Values from experiment

formula	refractive index (experimental)
ZnS (at 6000 nm)	2.2403
Mg2SiO4 (at 589 nm, forsterite, single value)	1.63